Laboratory data

TiO2 (P42/mnm, rutile, larger of the two principal indices) by measurement -> refractive index 2.9
Ag (at 316 nm, bulk sample, 298 K) by measurement -> refractive index 1.13
Al4(SO4)(OH)10(H2O)5 (at 589 nm, felsöbányaite, middle principal value) by measurement -> refractive index 1.518
BeAl2O4 (at 800 nm, alexandrite, lightly Cr-doped, along b) by measurement -> refractive index 1.7436
H2O (at 535 nm, ice, along c) by measurement -> refractive index 1.3124
LiNbO3 (at 1500 nm) by measurement -> refractive index 2.138
Ag2(CO3)(NH3)4(H2O) (at 589 nm, orthorhombic, greatest principal value) by measurement -> refractive index 1.68
CsI (Na-activated, 298 K) by measurement -> refractive index 1.84
Na2BeSi2O6 (at 589 nm, chkalovite, least principal value) by measurement -> refractive index 1.544
KNbO3 (at 633 nm, orthorhombic mm2, n1, middle principal value) by measurement -> refractive index 2.28
InSb (F-43m, zincblende, 300 K) by measurement -> refractive index 4.22
HgS (at 5300 nm, trigonal (32), in the basal plane, 293 K) by measurement -> refractive index 2.63